Values from experiment

formula	static permittivity (measured)
SrTiO3 (ceramic, at 100 MHz, 298 K)	304
(NH4)2BeF4 (at 100 kHz, along a, 293 K)	8.8
BaF2	7.34
Ba(CoTi)1.2Fe9.6O19 (ceramic, M-type hexaferrite, at 10 MHz, sintered with 3 wt% Bi2O3 and 0.5 wt% Nb2O5, 4.65% porosity, 298 K)	18.3
ZnWO4	16.6
CuSO4(H2O) (P-1, at 1.6 MHz)	7
NiTiO3 (ceramic)	18
K0.44Na0.52Li0.04Nb0.84Ta0.10Sb0.06O3 (film, at 10 or 100 kHz)	325
MgO (at 10 GHz, 300 K)	10
K0.455Na0.545NbO3 (orthorhombic, at 10 kHz, pseudocubic direction, along [001], 298 K)	69
Si (at 1 kHz, 293 K)	11.7
PbNb2O6 (ceramic, poled, along poling direction)	225
Ba2NaNb5O15 (orthorhombic tungsten bronze, along c, 298 K)	43
SrSO4 (orthorhombic, along [001], 298 K)	8.26
ZnSnP2 (F-43m, disordered zincblende, 300 K)	10.8
Ca2B6O11(H2O)5 (colemanite, component eps11, at 1 kHz, 293 K)	20